BaCsFe₄As₄ is a metal (E_g = 0 eV). What is the band gap of CuBaSiTe₃? It is around 1.65 eV.